Measured properties

compound	static permittivity (experimental)
Pb0.87La0.13(Zr0.7Ti0.3)0.9675O3 (ceramic, fired at 1370 C, after 4 kV/mm DC treatment, 298 K)	2430
TiO2 (P42/mnm, rutile, at 100 MHz, critically dependent on stoichiometry, along c, 290 to 295 K)	170
Li2(Mg0.95Zn0.05)3TiO6 (ceramic, microwave frequency)	15
Sr0.61Ba0.39Nb2O6 (along [001])	900
Ca0.75Sm0.25Ti0.75Al0.25O3 (ceramic, microwave frequency)	51
GaAs (cubic, at 10 kHz, 298 K)	12
Ba4Sm9.333(Ti0.7Sn0.3)18O54 (ceramic, at microwave frequency)	57
TiO2 (P42/mnm, rutile)	96
SrTiO3 (film, in situ crystallized ALD film, from EOT versus thickness)	146
LiF (at 100 Hz to 10 MHz, 353 K)	9.1
BaTiO3 (ceramic, at 1 kHz, fine-grained)	5000
Sr0.48Ba0.52Nb2O6 (ceramic, tungsten bronze, at 400 Hz, sol-gel fiber fired at 800 °C, 298 K)	450
PbMg0.25Nb0.5Ti0.25O3 (perovskite, constant stress, poled along [111], along [111])	961
Pb0.45Ca0.55Fe0.5Nb0.5O3 (ceramic, at microwave frequency)	93
RbCl (Fm-3m, NaCl structure, 350 K)	5
LiTaO3 (trigonal, 3m)	43
Li2SO4(H2O) (monoclinic, class 2, K11, constant stress, along x axis, 298 K)	5.6
CaCO3 (at 200 kHz, 291 K)	9.2
ZrO2 (approximate value)	27
Al2O3 (sapphire, approximate, microwave substrate, along c)	12
Ba0.5Sr0.5TiO3 (film, 200 nm film, LS-CVD, Pt electrodes)	300
BaSO4 (barite, at 400 MHz; vertical axis, along c)	7.7
KCl (298 K)	4.7
BaTiO3 (tetragonal, along c, 303 K)	106